Reported measurements

By experiment, one obtains for LiNbO3 (at 1638.21 nm, grown from congruent melt, Li/Nb = 0.946, along c, 297.5 K) a refractive index of 2.1356.